composition	standard entropy (experimental) [J/(mol K)]
MgAl2O4 (Fd-3m, spinel, 298.15 K)	88.7
FeSO4 (298 K)	121
Nd (α, 298 K)	71.5
Ag2O (298 K)	121.8
Ca2Al2FeSi3O12(OH) (epidote, 298 K)	332.8
Mg3N2	90
FeS (α, 298 K)	60.321
CdS (hexagonal, 298.16 K)	68.22
Mg3Al2Si3O12 (pyrope, 298 K)	269.5
Sb2O4 (cervantite, 298.15 K)	126.9
KF (298 K)	66.6
PbO (red, 298 K)	65.27